Task: give the experimental result for CaCO3 (R-3c, calcite, adiabatic, Hill average of single-crystal stiffnesses, 298 K).
Answer: bulk modulus 76.12 GPa

Q: What bulk modulus has been measured for AgBr (Fm-3m)?
A: 40.6 GPa.